Experimental results

| compound | thermal conductivity [W/(m K)], lab-measured |
|---|---|
| U (Cmcm, α, 773 K) | 39 |